Values from experiment

Si3N4 (1273 K) was studied experimentally, and its thermal conductivity equals 16 W/(m K).
Ca0.97Yb0.03F2.03 (3% Yb-doped CaF2, approximate, 120 K) was studied experimentally, and its thermal conductivity equals 4.2 W/(m K).